Ca5(PO4)2(SiO4) is an insulator whose band gap is around 5.16 eV.

What is the band gap of chromic anhydride (CrO3)? It is 2.0 eV.